Measured properties

Q: What saturation magnetisation has been measured for Fe0.61Co0.39 (approximate, 40 wt% Co)?
A: 2.4 T.

Q: What saturation magnetisation has been measured for Fe3O4 (film, magnetite, oxidised evaporated iron film on ceramic)?
A: 0.54 T.

Q: What saturation magnetisation has been measured for Fe4N (293 K)?
A: 1.75 T.

Q: What saturation magnetisation has been measured for BaZn2Fe16O27 (W-type hexaferrite, 293 K)?
A: 0.427 T.

Task: give the experimental result for Fe0.512Ni0.488 (50Ni-Fe wt%).
Answer: saturation magnetisation 1.6 T

Task: give the experimental result for CrO2 (298 K).
Answer: saturation magnetisation 0.616 T

Task: give the experimental result for Co (polycrystal, 5 um grain size).
Answer: saturation magnetisation 1.684 T

Task: give the experimental result for Ni0.932Co0.068Mn0.02Fe1.9O4 (polycrystal, corrected to X-ray density, 298 K).
Answer: saturation magnetisation 0.348 T

Task: give the experimental result for Fe0.942Si0.058 (grain-oriented, 3 wt% Si, 298 K).
Answer: saturation magnetisation 2.03 T

Task: give the experimental result for Fe0.942Si0.058 (nominal 3% Si by weight, grain-oriented).
Answer: saturation magnetisation 1.998 T

Q: What saturation magnetisation has been measured for Fe40Ni40P16B4 (amorphous)?
A: 0.83 T.

Q: What saturation magnetisation has been measured for Ni80Fe20 (298 K)?
A: 1.04 T.

Q: What saturation magnetisation has been measured for Fe (saturation flux density, commercial ingot 99.95 wt% Fe, 298 K)?
A: 2.14 T.

Task: give the experimental result for Fe (298 K).
Answer: saturation magnetisation 2.185 T

Task: give the experimental result for Ba0.55Pb0.41Fe12O19 (film, M-type hexaferrite, sputtered on sapphire, field perpendicular to film, 40 nm grains).
Answer: saturation magnetisation 0.423 T

Q: What saturation magnetisation has been measured for Co0.8Zr0.1Nb0.1 (amorphous, film, RF sputtered)?
A: 1.1 T.

Q: What saturation magnetisation has been measured for Ni0.28Cu0.2Zn0.52Mn0.25Fe1.75O4 (ceramic, sintered at 900 C, bulk density 5.213 g/cm3, slightly porous)?
A: 0.3872 T.

Task: give the experimental result for Fe (saturation induction, commercially pure iron, under 0.04 wt% C).
Answer: saturation magnetisation 2.15 T

Task: give the experimental result for Er3Fe5O12 (Ia-3d, garnet, 298 K).
Answer: saturation magnetisation 0.1241 T

Task: give the experimental result for GdFe2 (Fd-3m, MgCu2 type, 298 K).
Answer: saturation magnetisation 0.51 T

Task: give the experimental result for Y3Fe5O12 (Ia-3d, garnet, 300 K).
Answer: saturation magnetisation 0.175 T

Q: What saturation magnetisation has been measured for Ho3Fe5O12 (Ia-3d, garnet, 300 K)?
A: 0.0822 T.

Task: give the experimental result for FeBO3 (weak net magnetisation of antiferromagnet, 300 K).
Answer: saturation magnetisation 0.0115 T

Q: What saturation magnetisation has been measured for Fe0.7Si0.3 (amorphous)?
A: 1.22 T.

Task: give the experimental result for MnFe2O4 (Fd-3m, spinel, 298 K).
Answer: saturation magnetisation 0.535 T

Task: give the experimental result for SrFe12O19 (298 K).
Answer: saturation magnetisation 0.478 T

Q: What saturation magnetisation has been measured for BaFe12O19 (ceramic, magnetoplumbite, sintered permanent magnet)?
A: 0.46 T.

Task: give the experimental result for Fe0.923Si0.077 (nominal 4 wt% Si).
Answer: saturation magnetisation 2 T

Task: give the experimental result for Fe0.933Si0.067 (polycrystal).
Answer: saturation magnetisation 1.97 T

Q: What saturation magnetisation has been measured for Co85Zr5Nb10 (amorphous, film, 298 K)?
A: 1 T.

Q: What saturation magnetisation has been measured for Ni (fcc)?
A: 0.66 T.

Q: What saturation magnetisation has been measured for MnBi (0 K)?
A: 0.855 T.